Laboratory data

Experiment gives LaMgAl11O19 a thermal conductivity of 2.5 W/(m K). Experiment gives Mg (873 K) a thermal conductivity of 145 W/(m K). Experiment gives Ag (99.999%, annealed, 200 K) a thermal conductivity of 410 W/(m K). Experiments find that CaO (ceramic, approximate, 373 K) has a thermal conductivity of 16 W/(m K). Experiment gives Cu (150 K) a thermal conductivity of 429 W/(m K). Experiment gives MgF2 (polycrystal, Irtran 1) a thermal conductivity of 15 W/(m K). Experiment gives Y3Al5O12 (Ia-3d, garnet, 300 K) a thermal conductivity of 11 W/(m K). Experiments find that Si3N4 (ceramic, hot-pressed, 1000 K) has a thermal conductivity of 16 W/(m K). Experiments find that C (graphite, 273 K) has a thermal conductivity of 151 W/(m K). Experiment gives Mo (773 K) a thermal conductivity of 121 W/(m K). Experiments find that LiF (cubic, 250 K) has a thermal conductivity of 19 W/(m K). Experiment gives VC (cubic, 293 K) a thermal conductivity of 25 W/(m K). Experiments find that SiC (ceramic, solid-state sintered, 98% SiC, <2% porosity, 873 K) has a thermal conductivity of 50 W/(m K). Experiments find that MgAl2O4 (Fd-3m, ceramic, spinel, 773 K) has a thermal conductivity of 9.1 W/(m K). Experiment gives Zn (highest-purity specimen, 300 K) a thermal conductivity of 120 W/(m K). Experiments find that TiN (CVD coating material) has a thermal conductivity of 33 W/(m K). Experiments find that B (600 K) has a thermal conductivity of 11 W/(m K). Experiments find that Al2O3 (ceramic, 99.9% purity, 3.92 g/cm3, grain size 3 um) has a thermal conductivity of 35 W/(m K). Experiments find that BeO (ceramic, 94% dense, 373 K) has a thermal conductivity of 220 W/(m K). Experiments find that BeO (ceramic, 99.5% purity, 293 K) has a thermal conductivity of 242 W/(m K). Experiment gives La0.18Y1.82O3 (ceramic, cubic, 773 K) a thermal conductivity of 4 W/(m K). Experiment gives LiCaAlF6 (P-31c, colquiriite, undoped, along a) a thermal conductivity of 4.6 W/(m K). Experiment gives Ca0.9Yb0.1MnO3 (polycrystal, 300 K) a thermal conductivity of 1.7 W/(m K). Experiments find that CuI (F-43m, sphalerite, 300 K) has a thermal conductivity of 1.6 W/(m K). Experiments find that Ge (600 K) has a thermal conductivity of 27 W/(m K). Experiment gives Hg (solid, 223.15 K) a thermal conductivity of 28 W/(m K). Experiments find that ZrN (ceramic) has a thermal conductivity of 27 W/(m K). Experiments find that C (monolayer, graphene, in the basal plane) has a thermal conductivity of 3000 W/(m K). Experiment gives Pu (α-Pu, 300 K) a thermal conductivity of 6.7 W/(m K). Experiment gives BeO (ceramic, hot-pressed, 773 K) a thermal conductivity of 63 W/(m K). Experiment gives Ge (Fd-3m, diamond) a thermal conductivity of 59 W/(m K). Experiment gives Cu0.1TiS2 (lattice part, in-plane, in the basal plane, 800 K) a thermal conductivity of 0.8 W/(m K).